Reported measurements

formula & method & density [g/cm³] \\
\hline
Ba6In2Ge2Te15 (monoclinic, X-ray density) & experiment & 5.81 \\
SiS & experiment & 1.85 \\
Ag8SiSe6 (cubic, calculated from X-ray cell, 298 K) & experiment & 7.07 \\
MgF2 (polycrystal, printed as specific gravity) & experiment & 3.18 \\
Na9.36Si136 (Fd-3m, powder, type II clathrate, directly measured density) & experiment & 2.102 \\
MgSO4(H2O)7 & experiment & 1.6812 \\
HgBr2 (298 K) & experiment & 6.11 \\
Al(UO2)2(PO4)2(OH)(H2O)8 (C2/c, threadgoldite, from X-ray cell) & experiment & 3.33 \\
FeCO3 (R-3c, siderite) & experiment & 3.89 \\
Na3PS4 (cubic, approximate value) & experiment & 2.2 \\
SiBr4 (cubic, 194 K) & experiment & 3.292 \\
RbCl (cubic, 300 K) & experiment & 2.797 \\